Experimental results

formula, source, Debye temperature [K]
"Ba8Ga16Ge30 (n-type, diffraction)", measured, 274
Y5Si3 (calorimetric), measured, 348
"LiF (calorimetric, 0 K)", measured, 740
"SiC (α (hexagonal), calorimetric)", measured, 1200
"Au (approximate, rounded value)", measured, 170
"Mg (P63/mmc, hcp)", measured, 400
Mg (average value), measured, 330
"Th (Debye fit near T/theta = 0.3, calorimetric)", measured, 163